Laboratory data

Fe3Al2(SiO4)3 (garnet) by measurement -> hardness 1350 kgf/mm²